Researchers measured Ru (P63/mmc, hcp, in the basal plane, 300 K) and found that its resistivity is 8.35 μΩ cm. When VB2 (298 K) is measured, the resistivity is 23 μΩ cm. Researchers measured Pb (commercially pure metal, 293 K) and found that its resistivity is 20.6 μΩ cm. When Mo2B5 (Mo2B5 type) is measured, the resistivity is 25 μΩ cm. Researchers measured Co (near 273 K (temperature printed as 237 K)) and found that its resistivity is 5.57 μΩ cm. When Pd0.8431Cu0.1569 is measured, the resistivity is 29.4 μΩ cm. Researchers measured Pt (polycrystal, 99.99% pure wire, 293 K) and found that its resistivity is 10.58 μΩ cm. When Fe0.938Si0.062 (3.2 wt% Si, grain-oriented alloy) is measured, the resistivity is 48 μΩ cm. Researchers measured Zn (298 K) and found that its resistivity is 6.2 μΩ cm. When Nb0.95Ta0.05 (drawn wire, 300 K) is measured, the resistivity is 13.65 μΩ cm. Researchers measured TiC0.81 (298 K) and found that its resistivity is 104 μΩ cm. Researchers measured Th (fcc, residual resistivity included, 298 K) and found that its resistivity is 12.2 μΩ cm. When NpPt3 (P63/mmc, polycrystal, TiNi3 type, approximate, probably highly textured sample, 298 K) is measured, the resistivity is 220 μΩ cm. Researchers measured Mg (polycrystal, 700 K) and found that its resistivity is 11.11 μΩ cm. When Fe0.8786Si0.1214 (6.5 wt% Si silicon steel) is measured, the resistivity is 82 μΩ cm. When Pt0.903Mo0.097 (Pt-5 wt% Mo, 293 K) is measured, the resistivity is 64 μΩ cm. Researchers measured NiSi2 (film, approximate, thin film) and found that its resistivity is 35 μΩ cm. Researchers measured ZrN (298 K) and found that its resistivity is 13.6 μΩ cm. Researchers measured Cr (polycrystal, electrodeposited, annealed at 1200 C, 0.05% oxygen) and found that its resistivity is 13 μΩ cm. Researchers measured Ni0.8Cr0.2 (solid solution, approximate value) and found that its resistivity is 100 μΩ cm. Researchers measured Fe0.23Ni0.77 (composition converted from 78 wt% Ni) and found that its resistivity is 21 μΩ cm.